Researchers measured SrSO4 (celestite, adiabatic, 298 K) and found that its bulk modulus is 81.8 GPa.
Researchers measured CdGeAs2 (I-42d, chalcopyrite) and found that its bulk modulus is 69.7 GPa.
When C (Fd-3m, diamond, adiabatic, 72.9 K) is measured, the bulk modulus is 445.8 GPa.
Researchers measured V (measurement temperature between 1 and 300 K) and found that its bulk modulus is 161.9 GPa.